Values from experiment

composition	unit cell (lab-measured)
W (cubic, Z=2)	a = 3.165 Å
LaRhO3 (perovskite, cubic or pseudocubic cell)	a = 3.94 Å
Sb2.5C60 (P-3)	a = 17.2 Å, c = 24.2 Å
GdNiSi2 (CeNiSi2 type)	a = 4.025 Å, b = 16.095 Å, c = 3.976 Å
Cu2Al (P63/mmc, A3, martensitic γ' phase)	a = 2.6 Å, c = 4.22 Å
MnCoGe (orthorhombic ordered Co2P type, 298 K)	a = 5.957 Å, b = 3.817 Å, c = 7.054 Å
CuCl2(H2O)2	a = 8.126 Å, b = 3.764 Å, c = 7.44 Å
GaN (F-43m, zincblende)	a = 4.504 Å